Q: What unit cell has been measured for FeAsS (arsenopyrite, B-centred monoclinic cell, Z = 8, pseudo-orthorhombic)?
A: a = 9.51 Å, b = 5.65 Å, c = 6.42 Å.

Q: What unit cell has been measured for KCN (cubic)?
A: a = 6.523 Å.